Values from experiment

When KBO2 (hexagonal, 298 K) is measured, the standard entropy is 80 J/(mol K).
When LiI (298 K) is measured, the standard entropy is 86 J/(mol K).
When BeSO4 (alpha) is measured, the standard entropy is 78 J/(mol K).
When CdCl2(H2O)2.5 (298 K) is measured, the standard entropy is 227 J/(mol K).
Researchers measured HgO (red, 298 K) and found that its standard entropy is 70 J/(mol K).
Researchers measured Se (grey, 298 K) and found that its standard entropy is 42 J/(mol K).
Researchers measured NaCl (298 K) and found that its standard entropy is 72 J/(mol K).
Researchers measured SnS2 (CdI2 type, 298 K) and found that its standard entropy is 87 J/(mol K).
Researchers measured CaSO4 (α, 298 K) and found that its standard entropy is 108 J/(mol K).
Researchers measured Ag2S (orthorhombic, 298 K) and found that its standard entropy is 140 J/(mol K).
When Na2UO4 (rhomb, 298 K) is measured, the standard entropy is 166 J/(mol K).
Researchers measured CdSO4 (298 K) and found that its standard entropy is 130 J/(mol K).
Researchers measured NaOCN (298 K) and found that its standard entropy is 97 J/(mol K).
When InSe (298.15 K) is measured, the standard entropy is 84 J/(mol K).
When Al2O3(H2O)3 (gibbsite, 298 K) is measured, the standard entropy is 140 J/(mol K).
Researchers measured CoO (cubic, 298.15 K) and found that its standard entropy is 53 J/(mol K).